Values from experiment

[experimental] SiC (P63mc, 4H, for V): defect level below the conduction band = 1.1 eV
[experimental] Si (interstitial donor (0/+), zero-field value from Poole-Frenkel extrapolation, proposed identity, for Cr): defect level below the conduction band = 0.225 eV
[experimental] GaN (N-vacancy-related, compatible with extended defects, for N vacancy): defect level below the conduction band = 0.25 eV
[experimental] Ge (acceptor, -/2-, substitutional, for Ag): defect level below the conduction band = 0.302 eV
[experimental] InP (deep donor, approximate, for Ti): defect level below the conduction band = 0.6 eV
[experimental] GaAs (acceptor, V2+ on Ga site, for V): defect level below the conduction band = 0.14 eV
[experimental] Si (n-type, plastically deformed, broad peak stable after 900 C anneal, tentative assignment, for dislocation): defect level below the conduction band = 0.38 eV
[experimental] Si (double donor, +/0, substitutional, for Te): defect level below the conduction band = 0.1987 eV
[experimental] Ge (upper acceptor level, rounded value, for Co): defect level below the conduction band = 0.3 eV
[experimental] Si (amorphous, film, D0 level (D0/D+ transition), undoped hydrogenated a-Si:H, for dangling bond): defect level below the conduction band = 0.9 eV
[experimental] Ge (for Pd): defect level below the conduction band = 0.23 eV
[experimental] GaP (deep donor, substitutional on P site, approximate, for O): defect level below the conduction band = 0.9 eV
[experimental] Ge (double donor, 0/+, for Te): defect level below the conduction band = 0.1 eV
[experimental] Si (level E178, fast-diffusing, for Hf): defect level below the conduction band = 0.39 eV
[experimental] Si (electron trap in n-type, DLTS activation energy, site not established, for Ir): defect level below the conduction band = 0.51 eV
[experimental] Si (donor, for Li): defect level below the conduction band = 0.034 eV